Researchers measured CdTe (film, cubic, GCT post-growth treated, undoped, optical absorption, 298 K) and found that its optical gap is 1.46 eV.